Reported measurements

- La0.7Sr0.3MnO3 (rhombohedral perovskite): Curie temperature (experimental) 370 K
- SrTi2Zn2Fe10O22 (ceramic, Y-type hexaferrite): Curie temperature (experimental) 334 K
- FeRh (CsCl type): Curie temperature (experimental) 675 K
- SmMn2Ge2 (antiferromagnetic between 64 and 196 K): Curie temperature (experimental) 348 K
- MnBi (film, normal phase): Curie temperature (experimental) 623 K
- GdCo2 (approximate): Curie temperature (experimental) 400 K
- CrO2: Curie temperature (experimental) 391 K
- Au4Mn0.6Cr0.4 (approximate): Curie temperature (experimental) 250 K
- NpAl2 (Fd-3m, MgCu2 type): Curie temperature (experimental) 61 K
- La0.5Ca0.45Na0.05MnO3 (Pnma, powder, orthorhombic perovskite, in 0.05 T): Curie temperature (experimental) 270 K
- Er (antiferromagnetic above this, up to the Néel temperature): Curie temperature (experimental) 20 K
- Mn4N (ε): Curie temperature (experimental) 742 K
- Fe2.65Pd97.35 (polycrystal): Curie temperature (experimental) 90 K
- Mn2CoAl (F-43m, film, inverse Heusler, on thermally oxidized Si): Curie temperature (experimental) 550 K
- Co2TiAl (Fm-3m, L2_1 Heusler): Curie temperature (experimental) 134 K
- Fe0.50Ni0.05Pt0.45 (P4/mmm, film, L1_0, obtained by extrapolation): Curie temperature (experimental) 750 K
- Li0.5Fe2.5O4 (spinel, approximate): Curie temperature (experimental) 940 K
- Sm1.11Fe4B4: Curie temperature (experimental) 36 K
- Dy (approximate): Curie temperature (experimental) 85 K
- MnAs (first-order transition with structural change): Curie temperature (experimental) 318 K
- K2CuF4: Curie temperature (experimental) 6.2 K
- SrFe7.6Al4.4O19: Curie temperature (experimental) 468 K
- Mn2NiGa: Curie temperature (experimental) 588 K
- Mn3O4 (spinel): Curie temperature (experimental) 41 K